Laboratory data

According to lab measurements, GaAs (optical absorption, 21 K) has a band gap of 1.52 eV.